{"formula": "Th3N4 (298 K)", "source": "measured", "standard entropy [cal/(mol K)]": 43}
{"formula": "Fe3C (298 K)", "source": "measured", "standard entropy [cal/(mol K)]": 25}
{"formula": "Ce (γ, 298 K)", "source": "measured", "standard entropy [cal/(mol K)]": 17}
{"formula": "HgS (red, 298 K)", "source": "measured", "standard entropy [cal/(mol K)]": 20}